In the laboratory, La0.9Ir4Sb10.2Sn1.8 (polycrystal, filled skutterudite, Sb site shared with Sn, for Ir-Sb) shows a bond length of 2.63 Å. According to lab measurements, WO3 (shortest of several distances, for W-O) has a bond length of 1.72 Å.